Reported measurements

Cd (for Cd, 383 to 556 K) | experimental | activation energy of diffusion 19.3 kcal/mol
Sn (I41/amd, β, for Sn, along c) | experimental | activation energy of diffusion 26 kcal/mol
Li (Im-3m, bcc, for Cu, 323 to 454 K) | experimental | activation energy of diffusion 9.2 kcal/mol
Zr (α, for H, 723 to 973 K) | experimental | activation energy of diffusion 9.5 kcal/mol
Ag0.935Cd0.065 (tracer diffusion in homogeneous alloy; percentages taken as atomic, for Cd, 844 to 1195 K) | experimental | activation energy of diffusion 40.5 kcal/mol
Fe (γ, for N, 1273 to 1475 K) | experimental | activation energy of diffusion 40.26 kcal/mol
InAs (F-43m, zinc blende, for Mg, 873 to 1173 K) | experimental | activation energy of diffusion 27 kcal/mol
Be0.33Cu0.67 (β, intrinsic diffusion in a concentration gradient, for Be) | experimental | activation energy of diffusion 29 kcal/mol
GaSb (F-43m, zinc blende, for Sb, 931 to 973 K) | experimental | activation energy of diffusion 79.4 kcal/mol
Pr (polycrystal, β, for Fe) | experimental | activation energy of diffusion 10.4 kcal/mol
Al2O3 (polycrystal, above 1450 C, for O) | experimental | activation energy of diffusion 110 kcal/mol
Pb (for Ag) | experimental | activation energy of diffusion 15.2 kcal/mol
Fe (Im-3m, polycrystal, α, for Sb, 1073 to 1173 K) | experimental | activation energy of diffusion 66.6 kcal/mol
Mg (for Cd, in the basal plane, 733 to 898 K) | experimental | activation energy of diffusion 31.7 kcal/mol
Ti0.898Fe0.102 (Im-3m, bcc, 11.7 wt% Fe, for Fe, 1122 to 1469 K) | experimental | activation energy of diffusion 48.6 kcal/mol
Cr0.0093Fe0.9907 (polycrystal, α, paramagnetic, for Fe) | experimental | activation energy of diffusion 60.4 kcal/mol
U (Im-3m, polycrystal, γ, for Mn, 1060 to 1212 K) | experimental | activation energy of diffusion 13.88 kcal/mol
Sn (polycrystal, for Zn, 363 to 505 K) | experimental | activation energy of diffusion 11.8 kcal/mol
ZrN0.76 (Fm-3m, polycrystal, rock-salt, chemical diffusion, for N, 1873 to 2473 K) | experimental | activation energy of diffusion 78.3 kcal/mol
Co0.49Ni0.51 (polycrystal, ferromagnetic region, for Co, 974 to 1092 K) | experimental | activation energy of diffusion 61.5 kcal/mol
Ti (polycrystal, β, high-activation-energy term of two-exponential fit, for Mn, 1203 to 1923 K) | experimental | activation energy of diffusion 64.5 kcal/mol
Ag0.864Cd0.136 (for Cd, 773 to 1173 K) | experimental | activation energy of diffusion 38.61 kcal/mol
Fe (polycrystal, α, ferromagnetic, for Sn, 973 to 1033 K) | experimental | activation energy of diffusion 55.5 kcal/mol
C (graphite, for Ni, in the basal plane, 813 to 1193 K) | experimental | activation energy of diffusion 47.2 kcal/mol
W (polycrystal, for Mo, 2373 to 2673 K) | experimental | activation energy of diffusion 110 kcal/mol
Ge (for H, 1073 to 1183 K) | experimental | activation energy of diffusion 8.7 kcal/mol
MgO (for Co, 1273 to 2073 K) | experimental | activation energy of diffusion 49.4 kcal/mol
Cd (for Cd, in the basal plane, 403 to 553 K) | experimental | activation energy of diffusion 19.1 kcal/mol
Ti (Im-3m, polycrystal, β, lower-energy term of two listed, for V, 1173 to 1818 K) | experimental | activation energy of diffusion 32.2 kcal/mol
Fe0.735Ni0.25Mo0.015 (for Fe, 1273 to 1473 K) | experimental | activation energy of diffusion 77.5 kcal/mol
Th (polycrystal, α, for Th) | experimental | activation energy of diffusion 71.6 kcal/mol
Cu0.84Al0.16 (for Al, 973 to 1173 K) | experimental | activation energy of diffusion 48 kcal/mol